Cr (2p1/2, for Cr) by measurement -> core-level binding energy 583.4 eV
Bi2WO6 (powder, orthorhombic Aurivillius, 4f5/2, C-doped sample calcined at 500 C, for W) by measurement -> core-level binding energy 37.09 eV
LaB6 ((001) face, 5s, relative to Fermi level, for La) by measurement -> core-level binding energy 35.3 eV
CuMoO4 (2p3/2, for Cu) by measurement -> core-level binding energy 934.5 eV
SnO2 (P42/mnm, cassiterite, 3d3/2, C 1s at 284.80 eV, for Sn) by measurement -> core-level binding energy 495.45 eV
Ta (4f7/2, metallic Ta in oxide film, C 1s at 285 eV, for Ta) by measurement -> core-level binding energy 21.7 eV
Sr (L1 (2s), for Sr) by measurement -> core-level binding energy 2216 eV
Ru (4s, for Ru) by measurement -> core-level binding energy 75 eV
Cs2WS4 (4f7/2, for W) by measurement -> core-level binding energy 35.9 eV
Ni (2p1/2, for Ni) by measurement -> core-level binding energy 869.7 eV
Pr6O11 (O 1s main peak, after Xe-ion sputtering, C 1s at 284.6 eV, for O) by measurement -> core-level binding energy 530 eV
Li2C2 (C 1s, for C) by measurement -> core-level binding energy 282.5 eV
Cd (4d3/2, for Cd) by measurement -> core-level binding energy 11.15 eV
KIO4 (3p, charging-corrected, relative to vacuum, for K) by measurement -> core-level binding energy 21.8 eV
Pb0.98Ga0.02Te (2p3/2, Ga3+ component, for Ga) by measurement -> core-level binding energy 1117.6 eV
Cu2O (2p3/2, for Cu) by measurement -> core-level binding energy 932.5 eV